Values from experiment

Researchers measured RbI (298 K) and found that its standard entropy is 118 J/(mol K).